Laboratory data

According to lab measurements, Te (hexagonal, E'' mode, LO component) has a highest zone-centre phonon of 4.3 THz.